{"formula": "ZnO (film, 6.8e+19 carriers per cm³, Al-doped, n-type, on Al2O3 (001), 353 K)", "source": "experimental", "Seebeck coefficient [μV/K]": -23.38}
{"formula": "Ir", "source": "experimental", "Seebeck coefficient [μV/K]": 1.2}